In the laboratory, LaFe11.384Mn0.356Si1.26H1.52 shows a density of 7100 kg/m³.
In the laboratory, PbMg0.24Nb0.48Ti0.28O3 (tetragonal perovskite) shows a density of 8000 kg/m³.
In the laboratory, Ti (600 K) shows a density of 4470 kg/m³.
In the laboratory, Ca5Si5.5O17H2(H2O)8 (1.4-nm tobermorite) shows a density of 2224 kg/m³.
According to lab measurements, KCN (289 K) has a density of 1520 kg/m³.
According to lab measurements, C (diamond, type IIa, 300 K) has a density of 3500 kg/m³.
In the laboratory, Na2SO4(H2O)10 (Glauber's salt) shows a density of 1460 kg/m³.
According to lab measurements, CaMoO4 (tetragonal 4/m) has a density of 4255 kg/m³.
According to lab measurements, NbB2 (P6/mmm, ε, AlB2 type) has a density of 6970 kg/m³.
In the laboratory, Co shows a density of 8907 kg/m³.
According to lab measurements, Mg (solid at melting point, 923 K) has a density of 1640 kg/m³.
In the laboratory, Al2O3 (R-3c, sapphire) shows a density of 3985 kg/m³.